GaAs (298 K) | experimental | electron mass 0.0635 m_e
Bi2Se3 (R-3m, cyclotron mass, B parallel to c, in the basal plane) | experimental | electron mass 0.124 m_e
HgTe (1.2e+18 carriers per cm³, at Fermi level, degenerate n-type, 300 K) | experimental | electron mass 0.041 m_e
InSb (band edge, extracted from degenerate n-type samples) | experimental | electron mass 0.016 m_e
GaAs (2.5e+18 carriers per cm³, 4.2 K) | experimental | electron mass 0.07 m_e
AlSb ((100) minimum, transverse) | experimental | electron mass 0.25 m_e
Ga0.5In0.5Sb (polycrystal, 4.3e+18 carriers per cm³, n-type, 300 K) | experimental | electron mass 0.05 m_e
BaSnO3 (film, La-doped, extrapolated to conduction band minimum) | experimental | electron mass 0.19 m_e
InN (weighted average over directions) | experimental | electron mass 0.055 m_e
P (black phosphorus, cyclotron mass, field perpendicular to ac plane, 10.4 meV) | experimental | electron mass 0.33 m_e
GaAs (F-43m, zincblende, density-of-states, 77 K) | experimental | electron mass 0.067 m_e
InAs (298 K) | experimental | electron mass 0.02 m_e
InSb (F-43m, zinc blende, 298 K) | experimental | electron mass 0.014 m_e
Si (density-of-states, low temperature) | experimental | electron mass 1.026 m_e
Ge (5.2e+19 carriers per cm³, conductivity (optical) mass from free-carrier susceptibility, heavily doped n-type) | experimental | electron mass 0.26 m_e
Hg0.8025Cd0.1975Te (5.9e+15 carriers per cm³, at Fermi level, degenerate n-type, 4.2 K) | experimental | electron mass 0.0083 m_e